composition, source, heat capacity [J/(mol K)]
CrSi2 (300 K), lab-measured, 63.73